Experimental results

- InSb (300 K): linear thermal expansion coefficient (lab-measured) 5.4 10⁻⁶/K
- Pt (bulk, 298 K): linear thermal expansion coefficient (lab-measured) 8.9 10⁻⁶/K
- Th (800 K): linear thermal expansion coefficient (lab-measured) 15 10⁻⁶/K
- BeO (ceramic, 99.5% beryllia): linear thermal expansion coefficient (lab-measured) 6.7 10⁻⁶/K
- TiC (273 to 1798 K): linear thermal expansion coefficient (lab-measured) 8.3 10⁻⁶/K
- USi3 (cubic): linear thermal expansion coefficient (lab-measured) 16 10⁻⁶/K
- Au (373 K): linear thermal expansion coefficient (lab-measured) 15 10⁻⁶/K
- LiAlSiO4 (β-eucryptite, along c, 296 to 920 K): linear thermal expansion coefficient (lab-measured) -18 10⁻⁶/K
- Cr (273 to 1173 K): linear thermal expansion coefficient (lab-measured) 11 10⁻⁶/K
- Bi (273 to 373 K): linear thermal expansion coefficient (lab-measured) 13 10⁻⁶/K
- Ge10As40Se50 (amorphous): linear thermal expansion coefficient (lab-measured) 20 10⁻⁶/K
- Be (293 to 473 K): linear thermal expansion coefficient (lab-measured) 14 10⁻⁶/K